Reported measurements

compound & method & density [g/cm³] \\
\hline
Cu2O & experiment & 6.1 \\